Reported measurements

Q: What saturation moment per atom has been measured for Tm3Fe5O12 (Ia-3d, garnet, absolute saturation moment)?
A: 0.05 μB.